Values from experiment

| formula | Néel temperature [K], experimental |
|---|---|
| Mn0.96Pt1.04 | 953 |
| HoBa2Cu3O7 (Ho sublattice ordering, possibly driven by nuclear spins) | 0.15 |
| Pb0.5Fe3(SO4)2(OH)6 (jarosite) | 56 |
| CuCl2(H2O)2 | 4.3 |
| Mn1.00Bi1.34Sb0.74Te3.92 (EDS composition) | 24 |
| EuSe (Fm-3m, rock salt, zero field, from magnetic phase diagram) | 4.6 |
| Er0.8Pr0.2 (polycrystal) | 49 |
| MnS (α) | 156 |
| HoNi2B2C | 5.9 |
| GdRu4P12 (Im-3, filled skutterudite) | 22 |
| CeRhIn5 (P4/mmm, HoCoGa5 type) | 3.8 |
| BiCoO3 (C-type) | 470 |
| TbRh1.2Ru0.8Si2 (spin-glass or micromagnetic behaviour at 4.2 K) | 15 |
| FeCl2 | 24 |
| GdMn12 (I4/mmm, ThMn12 type, ordering of Mn moments) | 160 |
| CrVO4 (Cmcm, CrVO4 type, approximate) | 50 |
| HoVO3 (distorted perovskite, V sublattice) | 108 |
| Pu2S3 (Ce2S3 type) | 7 |
| CoCl2 (ferromagnetic intralayer exchange) | 25 |
| Ir0.5Mn0.5 | 1140 |
| FeCl3 (hexagonal, helimagnetic order below) | 8.8 |
| KCrF4 (polycrystal, α, upper of two transitions, second at 2.5 K) | 4 |
| TbMnO3 (Pnma, orthorhombic perovskite) | 41 |
| CuSeO4(H2O)5 | 0.046 |
| FeO (Fm-3m, NaCl type) | 185 |
| Tb (P63/mmc, hcp, helimagnetic to paramagnetic) | 230 |
| Tb | 230 |
| Mn0.25Co0.75O | 251 |
| DyCrO3 (second transition, Dy spin ordering; Cr orders at higher temperature) | 2 |
| FeGe2 (tetragonal) | 270 |
| Bi0.9Pb0.1Fe0.9Zr0.1O3 (R3c, polycrystal, perovskite) | 635 |
| PrNiO3 (perovskite, Ni spin ordering) | 135 |